Laboratory data

## Cd(CN)2 (P-43m, for Cd-N)
Measured results
bond length: 2.196 Å

## Cu2(PO4)F (mean over PO4 tetrahedra, for P-O)
Measured results
bond length: 1.537 Å

## MgS (Fm-3m, NaCl type, mean octahedral M-X distance, for Mg-S)
Measured results
bond length: 2.602 Å

## (NH4)2Cu(SO4)2(H2O)6 (shortest of three Cu-O pairs in distorted octahedron, for Cu-O)
Measured results
bond length: 1.96 Å

## RuSb2 (Pnnm, marcasite/loellingite type, four of the six cation-anion bonds, for Ru-Sb, 298 K)
Measured results
bond length: 2.648 Å

## NaI (face-centered cubic alkali halide, for Na-I)
Measured results
bond length: 3.23 Å

## LiBr (for Li-Br)
Measured results
bond length: 2.747 Å

## Re3As7 (Im-3m, Ir3Ge7 type, to As(1) site, for Re-As)
Measured results
bond length: 2.584 Å

## Cr(NH3)6MnF6 (Pa-3, for Cr-N)
Measured results
bond length: 2.067 Å

## TiO2 (P42/mnm, rutile, shortest Ti-Ti distance, for Ti-Ti, along c)
Measured results
bond length: 2.958 Å

## CuF2 (equatorial, for Cu-F)
Measured results
bond length: 1.93 Å

## Ga2Sn2S5 (Sn2 site, shortest of three bonds, for Sn-S)
Measured results
bond length: 2.64 Å

## PbO2 (P42/mnm, rutile, for Pb-O)
Measured results
bond length: 2.16 Å

## Re3As7 (Im-3m, Ir3Ge7 type, to As(2) site, for Re-As)
Measured results
bond length: 2.559 Å

## NiSb2 (Pnnm, marcasite/loellingite type, for Sb-Sb, 298 K)
Measured results
bond length: 2.86 Å

## LiFePO4 (Pnma, olivine, to O(1) site, for P-O)
Measured results
bond length: 1.524 Å